Rb (sublimation energy, 0 K) by measurement -> cohesive energy 20.5 kcal/mol
Au (Fm-3m, fcc, sublimation enthalpy at 298 K, 298 K) by measurement -> cohesive energy 90.49 kcal/mol
Na (enthalpy of atomization at 298.15 K, 298 K) by measurement -> cohesive energy 25.8 kcal/mol
Cs (heat of sublimation, approximate) by measurement -> cohesive energy 19 kcal/mol
Li (heat of sublimation corrected to 0 K) by measurement -> cohesive energy 39 kcal/mol